Measured properties

- Dy6MnGe2S14 (P63): unit cell (measured) a = 9.82 Å, c = 5.75 Å
- NdMnO3 (orthorhombic perovskite): unit cell (measured) a = 5.41 Å, b = 5.76 Å
- NaLaMgWO6 (P4/mmm, tetragonal double perovskite, basic cell, ignoring modulation): unit cell (measured) a = 5.52 Å, c = 7.88 Å
- Al4SiO8 (2:1 mullite, 298 K): unit cell (measured) a = 7.58 Å, b = 7.69 Å, c = 2.89 Å
- SO2(NH2)2 (orthorhombic): unit cell (measured) a = 9.14 Å, b = 16.85 Å, c = 4.58 Å
- (NH4)2HgNi(NO2)6 (J2_1 or related cubic structure): unit cell (measured) a = 10.48 Å
- Be2Fe (P63/mmc, MgZn2 type (C14), β form): unit cell (measured) a = 4.21 Å, c = 6.85 Å
- CoFe (Pm-3m, wairauite): unit cell (measured) a = 2.86 Å
- Cu2Al2.7B104 (R-3m, β-B structure type): unit cell (measured) a = 10.99 Å, c = 23.98 Å
- InRhO3 (orthorhombic): unit cell (measured) a = 5.3 Å, b = 5.43 Å, c = 7.59 Å
- NaMnP (P4/nmm, powder): unit cell (measured) a = 4.09 Å, c = 6.88 Å
- Cu2CdSiS4 (orthorhombic, low-temperature modification): unit cell (measured) b = 6.49 Å